Values from experiment

compound & method & longitudinal speed of sound [km/s] \\
\hline
Al2O3 (polycrystal, sintered, 298 K) & experiment & 10.845 \\
CsCl (along [111], 293 K) & experiment & 2.69 \\
Rb (quasi-isotropic, 298 K) & experiment & 1.496 \\
CdS (P63mc, wurtzite, along c, 300 K) & experiment & 4.47 \\
NaCl (along [111]) & experiment & 4.4 \\
Mg0.85Fe0.15SiO3 (orthopyroxene, quasi-longitudinal, along [101]) & experiment & 8.015 \\
Al (at 5 MHz) & experiment & 6.32 \\
SiO2 (amorphous, 298 K) & experiment & 5.965 \\
LiCl (Fm-3m, rock salt, Hill average of single-crystal constants, 295 K) & experiment & 5.256 \\
FeCO3 (siderite, isotropic polycrystal average) & experiment & 6.96 \\
Gd & experiment & 3 \\
Ne (polycrystal, solid) & experiment & 1.131 \\
MnO (Fm-3m, rock salt, Hill average of single-crystal constants, 280 K) & experiment & 6.739 \\